Researchers measured Pb (5d5/2, for Pb) and found that its core-level binding energy is 17.52 eV.

When NiO (film, 1s oxide component, film deposited at 10.7% O2, C 1s at 284.8 eV, for O) is measured, the core-level binding energy is 529.79 eV.